Q: What extinction coefficient has been measured for Nb (at 1000 nm, crystalline bulk)?
A: 4.29.